Consider Cs₂SnP₂Se₆, which has a band gap of about 2.06 eV.

The band gap of TiOsP is 0 eV, as it is metallic.